- Ag (standard enthalpy of atomization at 25 C, most stable form, 298 K): cohesive energy (measured) 289 kJ/mol